Measurements on AcOBr (P4/nmm, PbFCl type, X-ray density from lattice constants) yield a density of 7.89 g/cm³. Measurements on NiS (R3m, γ (millerite), 298 K) yield a density of 5.374 g/cm³. Measurements on BaTe (cubic, 298 K) yield a density of 5.13 g/cm³. Measurements on Cd4GeSe6 (monoclinic, directly measured density) yield a density of 5.57 g/cm³.